{"formula": "Tc (atomisation enthalpy at 298 K from standard-state element, 298 K)", "source": "measured", "cohesive energy [kJ/mol]": 678}
{"formula": "Sr (Fm-3m, fcc, heat of atomization at 298 K, 298 K)", "source": "measured", "cohesive energy [kJ/mol]": 164}